Some typical values of the forbidden gap are 0 eV for AsHfOs and 0 eV for OsNb.